Laboratory data

By experiment, one obtains for NpN (congruent, at about 10 atm) a melting point of 2830 °C.
By experiment, one obtains for Ba3Y2Cl12 a melting point of 680 °C.
Measurements on Li2Cl(OH) (incongruent) yield a melting point of 285 °C.
Measurements on N2 (solid) yield a melting point of -210 °C.
By experiment, one obtains for RbH2PO4 (in a closed container) a melting point of 283 °C.
By experiment, one obtains for Ta4ZrC5 (solid solution 4TaC-ZrC) a melting point of 3931 °C.
Measurements on CaMgSiO4 (monticellite, incongruent, dissociates forming a liquid) yield a melting point of 1485 °C.
Measurements on Mg17Ba2 yield a melting point of 707 °C.
Measurements on Mg2Gd (Fd-3m, Cu2Mg type, incongruent, peritectic) yield a melting point of 755 °C.
Measurements on V2O3 yield a melting point of 1960 °C.
By experiment, one obtains for SiBr3Cl a melting point of -20.8 °C.
Measurements on CsCl yield a melting point of 631 °C.